Laboratory data

formula & method & heat capacity [cal/(mol K)] \\
\hline
Tl2O3 (298 K) & experiment & 26 \\
Gd2O3 (monoclinic, 298 K) & experiment & 26 \\
ZrB2 (293 K) & experiment & 12 \\
PuF6 (298 K) & experiment & 40 \\
MnSiO3 (crystalline, 298 K) & experiment & 21 \\
Ru (hcp) & experiment & 5.8 \\
MnS2 (298 K) & experiment & 17 \\
RuS2 (298 K) & experiment & 15 \\
Ti (P63/mmc, α (hcp), 298 K) & experiment & 6 \\
Ce & experiment & 6.5 \\
NbC0.500 (P63/mmc, β-Nb2C, 298.15 K) & experiment & 7.6 \\
Li2CO3 (298 K) & experiment & 23 \\